Values from experiment

compound, source, refractive index
"SiO2 (at 589 nm, cristobalite, single value listed)", measured, 1.48
Mn2O3 (at 589 nm), measured, 2.33
"ZnS (P63mc, at 589 nm, wurtzite, greatest principal value)", measured, 2.378
"ZnGeP2 (at 10000 nm, along c)", measured, 3.1183
"KMgCl3(H2O)6 (Pban, at 589 nm, carnallite, middle principal value)", measured, 1.475
"MnSO3(H2O)3 (Pnma, at 589 nm, gravegliaite, greatest principal value)", measured, 1.636
"ZnS (at 4000 nm, Cleartran grade)", measured, 2.2523
"Sn (at 398 nm, bulk metal)", measured, 0.676
"Cu (film, at 600 nm, evaporated mirror coating)", measured, 0.186
"AlN (polycrystal, at 400 nm)", measured, 2.3
"Mg3Si4O10(OH)2 (at 589 nm, talc, single value for birefringent mineral)", measured, 1.58
"KNO3 (at 405 nm, least principal value)", measured, 1.3384
"TiO2 (P42/mnm, at 5000 nm, rutile, in the basal plane)", measured, 2.29
"K2Na2Al4Si4O16(H2O)5 (at 589 nm, amicite, least principal value)", measured, 1.485
"AlPO4(H2O)2 (P21/c, at 589 nm, metavariscite, middle principal value)", measured, 1.558
"Al2O3 (at 694.3 nm, sapphire)", measured, 1.76
"Si2O3 (film, at 550 nm)", measured, 1.55
"Cu (at 589 nm, bulk metal surface in vacuum)", measured, 0.64
"ZnSe (film, crystalline film)", measured, 2.57
"YF3 (at 589 nm, middle principal value)", measured, 1.553
"MgCs2(SO4)2(H2O)6 (at 589 nm, least principal value, 298 K)", measured, 1.4857
"NaAlSiO4 (at 589 nm, high carnegieite, cubic, high-temperature form)", measured, 1.51
"Ca3Si2O7 (Ima2, at 589 nm, kilchoanite, greatest principal value)", measured, 1.65
"Na2K8(SO4)5 (at 589 nm, in the basal plane)", measured, 1.4935